Measured properties

[experimental] Al2Si2O5(OH)4 (at 589 nm, nacrite): birefringence = 0.006
[experimental] Ca3Si(CO3)(SO4)(OH)6(H2O)12 (thaumasite, uniaxial negative, natural mineral): birefringence = 0.036
[experimental] CaMg(CO3)2 (R-3, at 589 nm, dolomite): birefringence = 0.179
[experimental] ZnO (P63mc, at 589 nm, zincite): birefringence = 0.016
[experimental] HgO (at 671 nm, montroydite, greatest minus least index, Li light): birefringence = 0.28
[experimental] Al2O3 (corundum): birefringence = 0.008
[experimental] CaMgSi2O6 (at 589 nm, diopside, natural mineral, gamma minus alpha): birefringence = 0.03
[experimental] Fe7Si8O22(OH)2 (at 589 nm, grunerite): birefringence = 0.04
[experimental] AlO(OH) (at 589 nm, boehmite): birefringence = 0.02
[experimental] Al2SiO5 (sillimanite, mean value): birefringence = 0.022
[experimental] MgSiO3 (at 589 nm, enstatite): birefringence = 0.01
[experimental] Tl2Fe(SeO4)2(H2O)6 (at 589 nm, monoclinic Tutton's salt): birefringence = 0.0237